Experimental results

KH2PO4 (mean from transition temperature to 25 C, along a, 123 to 298 K) | experimental | linear thermal expansion coefficient 22 10⁻⁶/K
U0.8Pu0.2O2 (297 to 3053 K) | experimental | linear thermal expansion coefficient 11 10⁻⁶/K
Pd3Sn (293 K) | experimental | linear thermal expansion coefficient 12.8 10⁻⁶/K
LuAlO3 (perovskite, approximate literature average, along c) | experimental | linear thermal expansion coefficient 5 10⁻⁶/K
SiO2 (amorphous, nominal average) | experimental | linear thermal expansion coefficient 0.5 10⁻⁶/K
TiO2 (in the basal plane, 313 K) | experimental | linear thermal expansion coefficient 7.14 10⁻⁶/K
SiO2 (amorphous) | experimental | linear thermal expansion coefficient 0.562 10⁻⁶/K
MgB2 (P6/mmm, AlB2 type, along a, 298 K) | experimental | linear thermal expansion coefficient 5.4 10⁻⁶/K
Lu (in the basal plane, 300 K) | experimental | linear thermal expansion coefficient 5.8 10⁻⁶/K
MgO (ceramic, typical value, 293 to 1273 K) | experimental | linear thermal expansion coefficient 13.8 10⁻⁶/K
Zn (along c, 298 K) | experimental | linear thermal expansion coefficient 61 10⁻⁶/K
SrF2 (Fm-3m, powder, fluorite, 678 K) | experimental | linear thermal expansion coefficient 21.33 10⁻⁶/K
CsCl | experimental | linear thermal expansion coefficient 46 10⁻⁶/K
Zn (P63/mmc, hcp, maximum over crystal directions) | experimental | linear thermal expansion coefficient 61.8 10⁻⁶/K
Sn (I41/amd, white, in the basal plane, 293 K) | experimental | linear thermal expansion coefficient 16.5 10⁻⁶/K
Li2Al2Si3O10 (polycrystal, 293 to 1073 K) | experimental | linear thermal expansion coefficient -1.1 10⁻⁶/K
Tl (500 K) | experimental | linear thermal expansion coefficient 32 10⁻⁶/K
Zn (mean over directions, 273 to 573 K) | experimental | linear thermal expansion coefficient 34.4 10⁻⁶/K
Al2TiO5 (ceramic) | experimental | linear thermal expansion coefficient 1.3 10⁻⁶/K
In0.76Ga0.24As0.55P0.45 (300 K) | experimental | linear thermal expansion coefficient 5.3 10⁻⁶/K
MgO (cubic) | experimental | linear thermal expansion coefficient 10.4 10⁻⁶/K
ZrSiO4 (ceramic, zircon, mean up to the upper temperature) | experimental | linear thermal expansion coefficient 5.3 10⁻⁶/K
Al2O3 (sapphire, substrate) | experimental | linear thermal expansion coefficient 7.5 10⁻⁶/K
Al2TiO5 (ceramic, grains below 3-4 um, no microcracking) | experimental | linear thermal expansion coefficient 9 10⁻⁶/K